Experimental results

FeO (tabulated as Cv, said usable as Cp, 300 K) | experimental | heat capacity 12.1 cal/(mol K)
As2S3 (mean over range, 293 to 373 K) | experimental | heat capacity 25.8 cal/(mol K)
BaBr2 (298 K) | experimental | heat capacity 17.81 cal/(mol K)
LiAlH4 (298 K) | experimental | heat capacity 18.2 cal/(mol K)
ICl (P21/c, α, 295.04 K) | experimental | heat capacity 13.74 cal/(mol K)
AgF (298 K) | experimental | heat capacity 12.4 cal/(mol K)
Ca2SiO4 (larnite, 298 K) | experimental | heat capacity 30.69 cal/(mol K)
Si (amorphous, mean value over a temperature interval, 300 K) | experimental | heat capacity 5.08 cal/(mol K)
K (298 K) | experimental | heat capacity 7.12 cal/(mol K)
Ga2O3 (β, 298 K) | experimental | heat capacity 22 cal/(mol K)
WO2 (298 K) | experimental | heat capacity 13.32 cal/(mol K)
CaSiO3 (298 K) | experimental | heat capacity 21 cal/(mol K)
Ca10(PO4)6(OH)2 (hydroxyapatite, wet-chemical sample calcined at 950 C, 298.16 K) | experimental | heat capacity 184.07 cal/(mol K)
RbI (298 K) | experimental | heat capacity 12.38 cal/(mol K)
CaO (298 K) | experimental | heat capacity 10.4 cal/(mol K)
As4O6 (octahedral, 298 K) | experimental | heat capacity 45.7 cal/(mol K)